Researchers measured NaHSO4 and found that its density is 2.4 g/cm³. Researchers measured PbO (given as specific gravity) and found that its density is 9.5 g/cm³. When Pu (polycrystal, high-purity metal, vacuum cast and hot pressed, bulk specimen) is measured, the density is 20 g/cm³. When Bi12Cl14 (Pnnm) is measured, the density is 6.6 g/cm³. When NaAl(CO3)(OH)2 (Imma, dawsonite) is measured, the density is 2.4 g/cm³. When Sn (β, 293 K) is measured, the density is 7.3 g/cm³. Researchers measured Mg1.28Fe0.72SiO4 (Pnma, olivine, natural mineral, specific gravity) and found that its density is 3.7 g/cm³. Researchers measured Ag3AsS3 (R3c, proustite) and found that its density is 5.5 g/cm³. Researchers measured Ni (Fm-3m, fcc, cast, 296 K) and found that its density is 8.9 g/cm³. Researchers measured Tl2S (R-3, carlinite, calculated from X-ray cell) and found that its density is 8.6 g/cm³. Researchers measured Ru and found that its density is 12 g/cm³. When Li (155 K) is measured, the density is 0.54 g/cm³.